Q: What monoclinic angle β has been measured for Ca0.15Fe0.85SiO3 (clinopyroxene)?
A: 107.39 °.